Laboratory data

## Co (III)
Experimental results
standard entropy: 30 J/(mol K)